Experimental results

In the laboratory, CdO (298 K) shows a density of 8.1 g/cm³.
According to lab measurements, K2Mn(CrO4)2(H2O)2 (triclinic) has a density of 2.754 g/cm³.
According to lab measurements, MoB (α, tetragonal) has a density of 8.77 g/cm³.
According to lab measurements, MnCO3 (R-3c, rhodochrosite) has a density of 3.72 g/cm³.
In the laboratory, Ca3Cr2Si3O12 (uvarovite, mineral, given as specific gravity) shows a density of 3.9 g/cm³.
According to lab measurements, PbF2 (α, orthorhombic) has a density of 8.24 g/cm³.
In the laboratory, Ta5Si3 shows a density of 13.06 g/cm³.
According to lab measurements, PbO (P4/nmm, litharge) has a density of 9.3 g/cm³.
According to lab measurements, CaSO4(H2O)2 (C2/c, gypsum) has a density of 2.313 g/cm³.
In the laboratory, Mo5SiB2 (T2) shows a density of 8.81 g/cm³.
In the laboratory, K2Mg(SO4)2(H2O)6 (picromerite) shows a density of 2.03 g/cm³.
In the laboratory, MgAl2O4 (Fd-3m, spinel, pure spinel) shows a density of 3.58 g/cm³.
According to lab measurements, Al3(PO4)2(OH)3(H2O)5 (wavellite, specific gravity) has a density of 2.36 g/cm³.
In the laboratory, Cu5FeS6 (P63/mmc, idaite, measured specific gravity) shows a density of 4.2 g/cm³.
According to lab measurements, NiTe2 (P-3m1, directly measured) has a density of 7.72 g/cm³.
In the laboratory, Tc shows a density of 11.345 g/cm³.